Laboratory data

[measured] ZnTe: unit cell = a = 6.088 Å
[measured] TaSi2 (P6222, CrSi2 type): unit cell = a = 4.782 Å, c = 6.565 Å
[measured] SmO (fcc monoxide): unit cell = a = 4.943 Å
[measured] CaMn2O4 (marokite): unit cell = a = 9.71 Å, b = 10.03 Å, c = 3.162 Å
[measured] Cd3PCl3 (P-3, powder, trigonal): unit cell = a = 7.633 Å, c = 7.133 Å
[measured] TeI4 (orthorhombic): unit cell = b = 16.73 Å, c = 14.48 Å
[measured] ZnMn3O7(H2O)3 (R-3, chalcophanite): unit cell = a = 7.533 Å, c = 20.794 Å
[measured] Pb2O (cuprite): unit cell = a = 5.38 Å